Measured properties

[experimental] Al2O3 (ceramic, ceramic body): Young's modulus = 352 GPa